Measured properties

Task: give the experimental result for Nd2S3 (α, 100 K).
Answer: thermal conductivity 2.9 W/(m K)

Task: give the experimental result for TiO2 (ceramic, approximate, 673 K).
Answer: thermal conductivity 3.8 W/(m K)

Task: give the experimental result for InP (zincblende, 298 K).
Answer: thermal conductivity 70 W/(m K)

Q: What thermal conductivity has been measured for LaF3 (hexagonal, 250 K)?
A: 5.4 W/(m K).

Task: give the experimental result for Al (600 K).
Answer: thermal conductivity 231 W/(m K)

Q: What thermal conductivity has been measured for (Sm0.5Gd0.5)2(Ti0.33Hf0.33Zr0.33)2O7?
A: 1.5 W/(m K).

Task: give the experimental result for CdGeP2 (298 K).
Answer: thermal conductivity 8.3 W/(m K)

Q: What thermal conductivity has been measured for SrTiO3 (ceramic)?
A: 12 W/(m K).

Q: What thermal conductivity has been measured for AlN (film, cross-plane, 167 nm thick film, 300 K)?
A: 130 W/(m K).

Q: What thermal conductivity has been measured for K (298 K)?
A: 100 W/(m K).

Task: give the experimental result for ZrNiSn (F-43m, half-Heusler, lattice part, approximate).
Answer: thermal conductivity 10 W/(m K)

Q: What thermal conductivity has been measured for Bi1.8Sb0.2Te2.7Se0.3 (n-type, 300 K)?
A: 1.4 W/(m K).

Q: What thermal conductivity has been measured for Be (at STP)?
A: 218 W/(m K).

Task: give the experimental result for LiF (natural isotopic composition, 7.4% 6Li, 80 K).
Answer: thermal conductivity 127 W/(m K)

Q: What thermal conductivity has been measured for SiO2 (quartz, along c, 300 K)?
A: 10 W/(m K).

Task: give the experimental result for V (600 K).
Answer: thermal conductivity 33 W/(m K)

Q: What thermal conductivity has been measured for Ti2AlC0.5N0.5 (211 MAX phase, lattice part, 298 K)?
A: 12 W/(m K).

Task: give the experimental result for Bi2Te3 (polycrystal, trigonal, 298 K).
Answer: thermal conductivity 3 W/(m K)

Q: What thermal conductivity has been measured for C (monolayer, graphene, suspended, CVD-grown, 3.8 um hole, in the basal plane, 500 K)?
A: 1400 W/(m K).

Q: What thermal conductivity has been measured for Ga2O3 (β, along [100])?
A: 13 W/(m K).

Q: What thermal conductivity has been measured for SiC (F-43m, film, β, CVD coating, 473 K)?
A: 120 W/(m K).

Q: What thermal conductivity has been measured for Pd (194 K)?
A: 76 W/(m K).

Q: What thermal conductivity has been measured for Ba (300 K)?
A: 18 W/(m K).

Task: give the experimental result for Zn (200 K).
Answer: thermal conductivity 118 W/(m K)